Measured properties

- Fe65Pt35: Curie temperature (measured) 460 K
- CrTe: Curie temperature (measured) 333 K
- CsNi(Cr(CN)6)(H2O)2: Curie temperature (measured) 90 K
- Fe0.799Zn0.201: Curie temperature (measured) 925 K
- Co2FeGe: Curie temperature (measured) 1000 K
- EuO (Fm-3m, rocksalt): Curie temperature (measured) 69 K
- Ba2ZnFe18O30 (U-type hexagonal ferrite): Curie temperature (measured) 673 K
- Ho0.95Tb0.05 (helix to probably tilted ferromagnet): Curie temperature (measured) 16 K
- MnBi8Te13: Curie temperature (measured) 10 K
- Co0.6Ni1.4VO4 (Fd-3m, spinel): Curie temperature (measured) 191 K
- NdCo4B (P6/mmm): Curie temperature (measured) 473 K
- Pr0.7Ba0.3MnO3: Curie temperature (measured) 188 K